Measured properties

formula & method & static permittivity \\
\hline
H2O (polycrystal, ice, low-frequency limit, from Curie-Weiss fit, 273 K) & experiment & 92.6 \\